## ICl (α, monoclinic)
Experimental results
melting point: 300 K

## PF2Br
Experimental results
melting point: 139.2 K

## FeSi
Experimental results
melting point: 1693 K

## CsCl
Experimental results
melting point: 919.15 K